Values from experiment

Experiment gives Al (298.15 K) a heat capacity of 24.209 J/(mol K).
Experiment gives Ag2S (acanthite, 298 K) a heat capacity of 75.36 J/(mol K).
Experiment gives KBrO3 (298 K) a heat capacity of 104.9 J/(mol K).
Experiments find that Nb (Im-3m, bcc) has a heat capacity of 24.2 J/(mol K).
Experiment gives LiTaO3 a heat capacity of 99 J/(mol K).
Experiments find that Ga (α) has a heat capacity of 25.9 J/(mol K).
Experiments find that V2O5 (Pmmn, 298 K) has a heat capacity of 127.3 J/(mol K).
Experiment gives KMg3(AlSi3O10)F2 (fluorphlogopite) a heat capacity of 352 J/(mol K).
Experiment gives BeO (300 K) a heat capacity of 26 J/(mol K).
Experiment gives As (α (grey, rhombohedral), 298 K) a heat capacity of 25 J/(mol K).
Experiments find that Rh (mean value, about room temperature to 100 C) has a heat capacity of 25 J/(mol K).
Experiments find that C (diamond, 298 K) has a heat capacity of 6.07 J/(mol K).
Experiment gives Cu3N (298 K) a heat capacity of 90.8 J/(mol K).
Experiments find that SbCl3 (298 K) has a heat capacity of 106.84 J/(mol K).
Experiment gives La (hcp, 298 K) a heat capacity of 27.8 J/(mol K).
Experiments find that Si (298 K) has a heat capacity of 19.6 J/(mol K).